TiO2 (P42/mnm, rutile, shorter of two distances, four bonds, for Ti-O) | experimental | bond length 1.949 Å